Measurements on Ti0.85Mo0.15 (polycrystal, for U, 1173 to 1673 K) yield an activation energy of diffusion of 60 kcal/mol.

By experiment, one obtains for Cu (for H, 703 to 923 K) an activation energy of diffusion of 9.2 kcal/mol.

By experiment, one obtains for Nb (polycrystal, for Ti, 1898 to 2348 K) an activation energy of diffusion of 88 kcal/mol.

By experiment, one obtains for Au (for Hg, 873 to 1300 K) an activation energy of diffusion of 37 kcal/mol.

By experiment, one obtains for Cu (alloys 0-28.6 at% Zn, for Zn, 914 to 1157 K) an activation energy of diffusion of 42 kcal/mol.

By experiment, one obtains for Fe0.9754C0.0246 (polycrystal, for Fe, 1273 to 1573 K) an activation energy of diffusion of 54 kcal/mol.

By experiment, one obtains for Ni0.947W0.053 (for W, 1373 to 1568 K) an activation energy of diffusion of 80 kcal/mol.

By experiment, one obtains for Sn (for Cd, along [001], 463 to 498 K) an activation energy of diffusion of 28 kcal/mol.